| composition | breakdown field [MV/cm], measured |
|---|---|
| SiC (1e+18 carriers per cm³, 6H, in the basal plane) | 3.7 |
| Al2O3 (ceramic, average RMS at 60 Hz, 99.9% pure) | 0.091 |
| GaN (P63mc, wurtzite) | 3 |
| Hf0.3Zr0.7O2 (film, 9.2 nm thick, ALD on TiN/SiO2/Si) | 4.35 |
| SiC (P63mc, 4H, donor doping 1e17 cm-3, along c) | 3 |
| Mg2TiO4 (ceramic, 1 wt% ZnO-B2O3 frit added, sintered at 1300 C, porous, about 1 mm thick) | 0.2482 |
| GaAs (approximate, 298 K) | 0.35 |
| SiO2 (amorphous, film, 30-100 A film grown by rapid thermal oxidation in O2, poly-Si gate) | 14.9 |
| AlN (ceramic, >99.8% purity) | 0.15 |
| ZrO2 (film, 450 nm thick film capacitor) | 5.8 |
| SiO2 (amorphous, film, mean, 20 nm plasma-grown oxide on c-Si, as-grown) | 3.9 |
| Si (at 1 kV operation) | 0.25 |
| NaBr (d.c., 298 K) | 0.83 |
| ZrO2 (film, inkjet-printed sol-gel film) | 4 |
| Si | 0.23 |
| AlN (ceramic) | 0.14 |
| SiO2 (amorphous, quartz glass) | 0.3 |
| Si3N4 (amorphous, film) | 7 |
| SiO2 (amorphous, film, approximate, CVD from SiH4 + O2) | 8 |
| SiO2 (amorphous, silica glass) | 7 |
| SiO2 (amorphous, film, thermal oxide on SiC, NO annealed) | 10.9 |
| BeO (ceramic) | 0.2 |
| Al2O3 (approximate value, 298 K) | 0.35 |
| BeO (ceramic, 99.5% pure, average RMS value at 60 Hz) | 0.102 |